Experimental results

formula, source, superconducting temperature [K]
Bi2Sr2Ca2Cu3O10 (nominal ideal oxygen content), experimental, 110
W2C (L3' type), experimental, 2.7
"MgB2 (P6/mmm, polycrystal, resistive onset, zero field)", experimental, 39
BaPbO3, experimental, 0.45
"Cu2Ba2Ca3Cu4O12 (Cu-2234, highest reported, ideal formula)", experimental, 113
"UBe13 (highest among samples, range 0.88-0.97 K)", experimental, 0.97
TaC (film), experimental, 5.1
La1.85Sr0.15CuO4, experimental, 38
Ru, experimental, 0.49
UPd2Al3 (P6/mmm), experimental, 1.5
"Ga (II′, metastable, after pressure of at least 35 kbar removed)", experimental, 7.5
Gd0.005La0.995, experimental, 3.7
FeSe, experimental, 8.5
YBa2Cu2.8Sn0.2O6.9, experimental, 80
"Pd1.1Te (P63/mmc, B8_1, NiAs type)", experimental, 4.1
"YBa2Cu3O7 (ceramic, slightly oxygen deficient, orthorhombic)", experimental, 95
Ga (zero field), experimental, 1.1
"K2CrC60 (powder, nominal composition, from Cr3+ chloride)", experimental, 14
In0.97Pd0.03 (formed at 6 K), experimental, 4.5
"NbN (film, 12.1 nm thick film, transition width 0.3 K)", experimental, 15
H0.33Nb0.67 (bcc), experimental, 7.3
La1.8Ba0.2CuO4, experimental, 26
"Nb0.9Zr0.1 (arc-melted, homogenized, annealed)", experimental, 11
Bi2Sr2CaCu2O8 (nominal oxygen content), experimental, 90
"NbN (Fm-3m, B1 (NaCl type))", experimental, 18
"Y2Ba4Cu7O14 (Y247, approximate value)", experimental, 40
Re (natural isotopic composition), experimental, 1.7
"NbN (film, epitaxial on NaCl, ion-beam sputtered at 300 K)", experimental, 11
Sn, experimental, 3.8
"YBa2Cu4O8 (Y124, A-centred orthorhombic, maximum Tc of the compound)", experimental, 80
"Eu1.2Ba1.8Cu3O7.18 (tetragonal 1-2-3, zero resistance)", experimental, 28
Ru (hcp), experimental, 0.5